Values from experiment

Experiments find that GaAs (n-type, with Pt, 300 K) has a Schottky barrier for electrons of 0.86 eV.

Experiments find that GaN (Ga flux and annealed surface, with Pb) has a Schottky barrier for electrons of 0.73 eV.

Experiment gives GaN (4e+17 carriers per cm³, n-type, ideality factor 1.24, with Au) a Schottky barrier for electrons of 1.32 eV.

Experiments find that SiO2 (amorphous, film, from C-V shift relative to Al contact, no post-metallization anneal, with Cr) has a Schottky barrier for electrons of 3.45 eV.